Consider PbSb2S4, which has a band gap of around 1.13 eV. CdIn2Se2S2 is a semiconductor whose band gap is 1.95 eV.